Reported measurements

When DyFe10Cr2 (I4/mmm, ThMn12 type, 293 K) is measured, the saturation moment per atom is 0.769 μB.